- EuS (NaCl type): magnetic order (measured) ferromagnetic
- U0.97Th0.03Be13 (sets in below the superconducting transition): magnetic order (measured) antiferromagnetic
- La0.67Ca0.33MnO3 (film, perovskite, thick film on alumina, painted and fired): magnetic order (measured) ferromagnetic
- YFe10V2 (I4/mmm, ThMn12 type): magnetic order (measured) ferromagnetic
- Fe18Ni62B18Si2 (amorphous): magnetic order (measured) ferromagnetic
- Sc3In (itinerant, at low temperatures): magnetic order (measured) ferromagnetic
- GdBi (Fm-3m, NaCl type): magnetic order (measured) antiferromagnetic
- NdTiO3 (perovskite, canted): magnetic order (measured) antiferromagnetic